O2 (ε, to metallic ζ, isostructural) by measurement -> transition pressure 96 GPa
KHSO4 (between modifications II and IV, 433 K) by measurement -> transition pressure 0.2295 GPa
KHSO4 (III, to II, 405.8 K) by measurement -> transition pressure 0.1961 GPa
CsI (BCC, first shock transition threshold) by measurement -> transition pressure 28 GPa
SmS (semiconducting, to metallic state, isostructural, approximate) by measurement -> transition pressure 0.65 GPa
In2O3 (Ia-3, bixbyite, to Rh2O3-II type, above 1700 K) by measurement -> transition pressure 7 GPa
BaTe by measurement -> transition pressure 4.9033 GPa
NH4NO3 (solid, between phases I and II, 459.8 K) by measurement -> transition pressure 0.8826 GPa